Laboratory data

compound, source, monoclinic angle β [°]
NaAl(SO4)2 (monoclinic), measured, 93
SnCl4(S8O)2, measured, 92
Na5.5Mn0.25ZrSi6O16(OH)2 (kapustinite), measured, 92
"Ca3PbZn4(SiO4)4 (esperite, B-centred cell)", measured, 90
As2S3 (orpiment), measured, 90
NaMnF4 (70 K), measured, 109
Pb0.333V2O5 (β), measured, 109
CsTm(SO4)2(H2O)4, measured, 94
(NH4)ZnGa(PO4)2 (monoclinic), measured, 91
La2PdGe6 (La2AlGe6 type), measured, 100
Cd5(VO)V2(PO4)6, measured, 103
SeOBr2 (monoclinic), measured, 107
AmBr3(H2O)6 (monoclinic), measured, 93
Ga20Ni11U4 (Ga21Ni10Ho4 type variant), measured, 125
"FeTiH2 (γ, monoclinic, approximate value)", measured, 97
CsDy(SO4)2(H2O)4, measured, 94
Cs3BP2 (monoclinic), measured, 110
Sm3Fe26.7V2.3H4.8 (powder), measured, 97
RbAlSi3O8 (Rb-feldspar), measured, 116
BeNaPO4 (beryllonite), measured, 90
"K2Na4Y2(Si8O19)2(H2O)10 (monteregianite-(Y), P2_1/n setting)", measured, 94
Ni3.3Te2 (monoclinic), measured, 91
KMg3AlSi3O9.9(OH)0.16F1.84 (fluorophlogopite 1M), measured, 100
"NdNH4P4O12 (monoclinic, PrNH4P4O12 type)", measured, 111